Experiments find that Cu (fcc, dilute limit, for D) has an activation energy of diffusion of 0.38 eV.
Experiment gives Li (low-temperature limit, for Li) an activation energy of diffusion of 0.55 eV.
Experiments find that InSb (approximate, for Fe) has an activation energy of diffusion of 0.25 eV.
Experiments find that CdTe (for In) has an activation energy of diffusion of 1.6 eV.
Experiment gives GaAs (for O, 973 to 1173 K) an activation energy of diffusion of 1.1 eV.
Experiment gives Zn (for Zn) an activation energy of diffusion of 1 eV.
Experiments find that Si (intrinsic doping conditions, single Arrhenius fit, for As) has an activation energy of diffusion of 4 eV.
Experiments find that Ni3Al (Pm-3m, L1_2 (Cu3Au type), for Ni) has an activation energy of diffusion of 3 eV.